According to lab measurements, Pb(UO2)SiO4(H2O) (kasolite) has a monoclinic angle β of 104.3 °.
According to lab measurements, Li2MnO3 (monoclinic C2/m) has a monoclinic angle β of 109.22 °.
In the laboratory, BaBi0.05Pb0.95O3 (ceramic, perovskite, pseudo-monoclinic cell, pseudo-monoclinic perovskite subcell, a = c, 293 K) shows a monoclinic angle β of 90.25 °.
According to lab measurements, BaCd(PO3)4 has a monoclinic angle β of 90.79 °.
In the laboratory, BaAl2Si2O8 (celsian) shows a monoclinic angle β of 115 °.
According to lab measurements, CaThNb2O8 (powder, monoclinic) has a monoclinic angle β of 94.7 °.
According to lab measurements, Ca(NO3)2(H2O)4 (nitrocalcite) has a monoclinic angle β of 98 °.
According to lab measurements, GdCl3(H2O)6 (monoclinic, P2/n setting) has a monoclinic angle β of 93.65 °.
According to lab measurements, Na8Hg3 (β, monoclinic, distorted Li3Bi) has a monoclinic angle β of 90.7 °.
In the laboratory, RhSb2 (arsenopyrite, 298 K) shows a monoclinic angle β of 116.63 °.
According to lab measurements, Ni3(AsO4)2 (monoclinic) has a monoclinic angle β of 93 °.
According to lab measurements, AgSCN has a monoclinic angle β of 93.78 °.
In the laboratory, Mn5Si2O8(OH)2 (alleghanyite) shows a monoclinic angle β of 109.1 °.
According to lab measurements, K6Mo7O24(H2O)4 (monoclinic) has a monoclinic angle β of 115.2 °.
According to lab measurements, CaZn(HPO3)2(H2O)2 has a monoclinic angle β of 97.3 °.
In the laboratory, Mg5Al5Si6O21(OH)7 (powder, pumpellyite) shows a monoclinic angle β of 97.75 °.